Some typical values of the band gap are 0 eV for Hg₃Li, 0 eV for Hg₂Mg, 2.13 eV for HgI₂ (tetragonal) and 1.51 eV for K₂Hg₆S₇.